Values from experiment

As measured, Ba5Ta4O15 (ceramic, at 5.55 GHz) is found to have a static permittivity of 28. As measured, NaBr is found to have a static permittivity of 6.4.